Experiments find that KLaSiS4 (monoclinic, from X-ray cell) has a density of 3.127 g/cm³.

Experiment gives Ca5Pb5(PO4)6(OH)2 (hexagonal apatite) a density of 5.39 g/cm³.

Experiments find that HfB has a density of 12.405 g/cm³.

Experiments find that YbI2 (hexagonal) has a density of 5.8 g/cm³.

Experiment gives SnS (Pnma, herzenbergite, GeS type, 298 K) a density of 5.197 g/cm³.

Experiment gives TeO2 (α) a density of 6.02 g/cm³.

Experiments find that Cu(ClO4)2(H2O)6 (triclinic, 298 K) has a density of 2.225 g/cm³.

Experiment gives Fe4(Fe(CN)6)3 (Prussian blue) a density of 1.8 g/cm³.

Experiment gives NaAlSi2O6(H2O) (analcite, approximate) a density of 2.25 g/cm³.

Experiment gives (Na0.82K0.18)2Ca(CO3)2 (Cmc21, nyerereite) a density of 2.541 g/cm³.

Experiments find that ZrB2 (298 K) has a density of 6.17 g/cm³.

Experiment gives CaSO4 (288 to 298 K) a density of 2.96 g/cm³.

Experiment gives TiO (fcc) a density of 4.95 g/cm³.

Experiments find that MgO (298 K) has a density of 3.567 g/cm³.

Experiments find that ThO2 (thorianite, cubic) has a density of 9.86 g/cm³.

Experiments find that ZrO2 (P42/nmc, tetragonal) has a density of 6.13 g/cm³.